Laboratory data

formula, source, elastic constant C11 [GPa]
Fe0.95O (wüstite), lab-measured, 218
Mg, lab-measured, 63.5
"Re (P63/mmc, hcp, 298 K)", lab-measured, 612.6
"Ag (isothermal, 293 K)", lab-measured, 119.9